Measured properties

| composition | transverse speed of sound [m/s], experimental |
|---|---|
| Bi0.96Pb0.04CuSe0.95Te0.05O (polycrystal, sample density 8.35 g/cm3, 300 K) | 1963 |
| Ru (P63/mmc, hcp) | 3740 |